Values from experiment

Hf (contains 0.0080% Zr) was studied experimentally, and its melting point equals 2222 °C. NaAlI4 was studied experimentally, and its melting point equals 220 °C. As measured, FeS is found to have a melting point of 1173 °C. As measured, Cd is found to have a melting point of 320.5 °C. As measured, TiN (Fm-3m, NaCl type, congruent, approximate, at 47.4 at.% N, under pressure above about 1 MPa) is found to have a melting point of 3290 °C. Zn2SiO4 (hexagonal) was studied experimentally, and its melting point equals 1509 °C. As measured, Cs2Ce(NO3)5(H2O)4 is found to have a melting point of 64 °C. SnCl2 was studied experimentally, and its melting point equals 249 °C. NbBr5 (orthorhombic) was studied experimentally, and its melting point equals 254 °C. As measured, W0.97Re0.03 is found to have a melting point of 3360 °C. Cs2HfCl6 was studied experimentally, and its melting point equals 820 °C. As measured, TiC is found to have a melting point of 3067 °C. AgCl (Fm-3m, NaCl type) was studied experimentally, and its melting point equals 458 °C. (SiCl3)2O was studied experimentally, and its melting point equals -33 °C. As measured, LiTaO3 (approximate) is found to have a melting point of 1650 °C. OsF6 was studied experimentally, and its melting point equals 32 °C. NaSn9Pb9BiTe20 (polycrystal, cubic) was studied experimentally, and its melting point equals 864 °C. Au was studied experimentally, and its melting point equals 1063 °C. HfSi (congruent) was studied experimentally, and its melting point equals 2200 °C. AlBr3 (molecular lattice of Al2Br6) was studied experimentally, and its melting point equals 97.5 °C. LiSrH3 was studied experimentally, and its melting point equals 745 °C. HBr(H2O)2 (solid) was studied experimentally, and its melting point equals -11 °C. MnTiO3 (R-3, pyrophanite) was studied experimentally, and its melting point equals 1360 °C. KClO4 was studied experimentally, and its melting point equals 610 °C. Na2TiF6 (hexagonal, with decomposition and volatilisation) was studied experimentally, and its melting point equals 700 °C. LiH was studied experimentally, and its melting point equals 686.4 °C. As measured, MoSi2 (hexagonal C40, congruent) is found to have a melting point of 2020 °C. As measured, Al2O3 (α (sapphire)) is found to have a melting point of 2053 °C. As measured, Li2MnSnSe4 (orthorhombic, congruent, approximate) is found to have a melting point of 673 °C. As measured, K2MnF4 (incongruent) is found to have a melting point of 795 °C. Mg2SiO4 (orthorhombic) was studied experimentally, and its melting point equals 1898 °C. CsTiCl3 was studied experimentally, and its melting point equals 932 °C.